composition	Curie-Weiss temperature (measured) [K]
Nd2B5 (P21/c)	14
Dy2Mn2O7 (Fd-3m, pyrochlore)	41.5
Y3Co0.5Ni12.5B2	76
RbNb6Cl12O2 (Curie-Weiss fit above 50 K, moment on Nb6 cluster, traces of Nb impurity)	-25
UGaRu (P-62m, Fe2P type, modified Curie-Weiss fit)	-455
NdRu4Sb12 (Im-3, filled skutterudite, low-temperature Curie-Weiss fit below 50 K)	1.29
YMnO3 (hexagonal)	-708
DyNi2B2C	0.6
Fe0.125Li0.125Ni1.75GeO4 (Fd-3m, spinel)	45
CrF4 (amorphous)	-70
EuRu4Sb12 (filled skutterudite)	3
Tm2O3 (290 to 700 K)	-41.6
KMnCl3 (tetragonal)	-122
Gd (along c)	317
Nd2(SO4)3(H2O)8 (Curie-Weiss fit, 83 to 373 K)	-45
Gd (α, polycrystalline or average)	317
TmAl	-2
GdAu2Si2	-35
Gd2Co3Si5	-17.4
LiMnF4 (approximate value, sample not quite pure)	-10
Rb0.64Mn(Fe(CN)6)0.88(H2O)1.7 (F222, powder, low-temperature orthorhombic)	7
GdFe5Al7 (I4/mmm, ThMn12 type)	241
ZnCr2Se4 (Fd-3m, spinel)	115
NdS1.49 (1e+16 carriers per cm³)	-10
(N2H5)2Mn(SO4)2 (powder)	-5.5
TbBe13	14
CrBr3 (hexagonal)	47
PuPd3 (Pm-3m, AuCu3 type)	-34
SrRu0.85Ti0.15O3 (polycrystal)	156.6
TiBe1.8Cu0.2 (fit between 35 and 120 K)	12.5
NpTe2 (P4/nmm, ZrSiS type)	-40
Ho (P63/mmc, hcp)	87.7